{"formula": "BiCrO3 (with weak ferromagnetism)", "source": "measured", "magnetic order": "antiferromagnetic"}
{"formula": "KCrF4 (Pnma, α)", "source": "measured", "magnetic order": "antiferromagnetic"}
{"formula": "Tl2Mn2O7", "source": "measured", "magnetic order": "ferromagnetic"}
{"formula": "Pr2CuO4 (tetragonal)", "source": "measured", "magnetic order": "antiferromagnetic"}
{"formula": "BaFe2As2", "source": "measured", "magnetic order": "antiferromagnetic"}
{"formula": "La2CuO4 (depends on oxygen content)", "source": "measured", "magnetic order": "antiferromagnetic"}
{"formula": "PdPtF6", "source": "measured", "magnetic order": "ferromagnetic"}
{"formula": "SmPd3S4 (polycrystal, NaPt3O4 type)", "source": "measured", "magnetic order": "antiferromagnetic"}